Experimental results

[lab-measured] CsSm(SO4)2(H2O)4 (P21/c, at 665 nm, middle principal value): refractive index = 1.542